Laboratory data

## Pt (for Pt)
Measured results
activation energy of diffusion: 2.9356 eV